[experimental] S (orthorhombic, along c, 298 K): linear thermal expansion coefficient = 21 10⁻⁶/K
[experimental] BaB6 (298 to 773 K): linear thermal expansion coefficient = 5.9 10⁻⁶/K
[experimental] Ti (commercially pure, as cast, 298 K): linear thermal expansion coefficient = 8.9 10⁻⁶/K
[experimental] Fe (303 to 1123 K): linear thermal expansion coefficient = 17 10⁻⁶/K
[experimental] Ho (along c, 293 K): linear thermal expansion coefficient = 17 10⁻⁶/K
[experimental] GaN (along c, 298 K): linear thermal expansion coefficient = 3.2 10⁻⁶/K
[experimental] Cu0.706Zn0.294 (rolled brass, 70% Cu 30% Zn): linear thermal expansion coefficient = 18 10⁻⁶/K
[experimental] BaB2O4 (β, along c): linear thermal expansion coefficient = 45 10⁻⁶/K
[experimental] SrAl2Si2O8 (monocelsian): linear thermal expansion coefficient = 2.7 10⁻⁶/K
[experimental] KIO4 (I41/a, powder, scheelite, along c, 353 K): linear thermal expansion coefficient = 128 10⁻⁶/K
[experimental] SrZrO3 (perovskite, along c, 293 to 973 K): linear thermal expansion coefficient = 9.7 10⁻⁶/K
[experimental] La0.9Sr1.1CoO4 (Ruddlesden-Popper, oxygen-deficient, 573 to 973 K): linear thermal expansion coefficient = 24 10⁻⁶/K